By experiment, one obtains for W (commercially pure, 298 K) a thermal conductivity of 155 W/(m K).

By experiment, one obtains for Al2O3 (ceramic, 99.5% alumina, commercial grade, 293 K) a thermal conductivity of 31.4 W/(m K).